Experimental results

compound, source, second-harmonic coefficient [pm/V]
"BaB2O4 (R3c, β, d22, sign undetermined)", experimental, 2.3
"K2La(NO3)5(H2O)2 (at 1064.2 nm, d31, magnitude; sign opposite to d32)", experimental, 1.13
"BaB2O4 (β, d22)", experimental, 2.6
BPO4 (d36), experimental, 0.76
"SiO2 (at 1060 nm, crystal class 32, d11)", experimental, 0.32
"K0.8Na0.2Ba2Nb5O15 (at 1064 nm, tetragonal, class 4mm, d31)", experimental, 13.6
CdGeAs2 (d36 (= d14 = d25)), experimental, 236
"BeO (at 1064 nm, d33, relative to quartz d11)", experimental, -0.2
"BaTiO3 (at 1064.2 nm, tetragonal, d15)", experimental, 17
"Ba2NaNb5O15 (mm2, d31, fundamental 1064 nm where available)", experimental, -13.2
"CsB3O5 (at 1064.2 nm, d14, measured relative to d22 of BBO)", experimental, 1.03
"CuCl (F-43m, at 946 nm, zincblende, d14)", experimental, -6.04
"Ag3AsS3 (at 10600 nm, d22, absolute value, relative to GaAs d36)", experimental, 16.6
"La2CaB10O19 (d22, relative to KDP d36 = 0.39 pm/V)", experimental, 0.484
"HIO3 (at 1064 nm, α, d14, measured relative to d11 of SiO2)", experimental, 6
"Ag3AsS3 (at 1500 nm, proustite, d22)", experimental, 25.5